Experimental results

According to lab measurements, NdNi2Si2 has a Curie-Weiss temperature of -4 K.
In the laboratory, YbRh2(Si0.95Ge0.05)2 (Curie-Weiss fit below 0.3 K, approximate, nominal Ge content) shows a Curie-Weiss temperature of -0.3 K.